Values from experiment

composition	band gap (measured) [eV]
Ga0.84In0.16P (indirect, absorption, 300 K)	2.2
CuGa3Se5	1.8
AlP	2.5
Cu2O (Pn-3m, cubic)	2.2
ZnSe (F-43m, zincblende, direct, 300 K)	2.7
GeO2 (P42/mnm, rutile)	4.7
CuInSe2	1.0
KF (Fm-3m, rocksalt, direct, Γ15(3/2)-Γ1 interband threshold, optical absorption, 80 K)	10.9
GaN (F-43m, film, zincblende, grown on MgO, 298 K)	3.3
Ga2O3 (C2/m, β, Cr-doped, n-type)	4.7
In2S3	2.0
Al0.48In0.52As (direct, 298 K)	1.4
Cs3Bi2I6Br3	2.0
SiC (F-43m, 3C, 300 K)	2.3
Na14In17Cu3S35	2.0
PbS (0 K)	0.3
CdGa2Se4 (photoelectric measurements)	2.4
Tb2Ge3Se9	1.4
In0.49Ga0.51P	1.8
CuCl (γ, direct, 0 K)	3.4
Zn0.43Hg0.57S	1.4
BaS (Fm-3m, NaCl type, indirect, X conduction band to Gamma valence band, 2 K)	3.8
SrSi2O2N2	5.9
ZnO (0 K)	3.4